composition	melting point (experimental) [K]
KOH (I)	677
SiS2 (congruent)	1363